RuSbTe is a semiconductor with a band gap of 0.5 eV.

The valence and conduction bands of Cd0.9Zn0.1Te are separated by approximately 1.57 eV.